Values from experiment

composition	static permittivity (measured)
Pb(Mg0.3333Nb0.6667)0.1Ti0.9O3 (film, perovskite, as-deposited sputtered film, possible TiO2 interface layer, 298 K)	500
Al2O3 (amorphous, film, anodic oxide, electrolytic capacitor dielectric)	10
K0.44Na0.52Li0.04Nb0.84Ta0.1Sb0.06O3 (at 1 kHz)	1560
Lu2O3 (film, reactively sputtered)	12.8